Values from experiment

By experiment, one obtains for Na3ZrScSiP2O12 (R-3c, NASICON, rhombohedral, for Na, 295 K) an activation energy of ionic conduction of 0.31 eV.